Reported measurements

Experiments find that HfH2 (tetragonal, 298 K) has a unit cell of c = 4.384 Å.

Experiments find that CaAl2Si2O8 (synthetic, orthorhombic) has a unit cell of a = 8.22 Å, b = 8.6 Å, c = 4.83 Å.